Values from experiment

As measured, BaTiO3 (orthorhombic, approximate value, along a) is found to have a spontaneous polarisation of 30 μC/cm².

As measured, Pb0.88Ba0.12Zn0.2933Nb0.5867Ti0.12O3 (ceramic, saturation polarisation of ceramic from P-E loop, 298 K) is found to have a spontaneous polarisation of 19.71 μC/cm².

As measured, LiCuVO4 (extrapolated to 0 K, magnetically induced, along a) is found to have a spontaneous polarisation of 0.0043 μC/cm².

NaBa2Nb5O15 (tetragonal, along c, 298 K) was studied experimentally, and its spontaneous polarisation equals 40 μC/cm².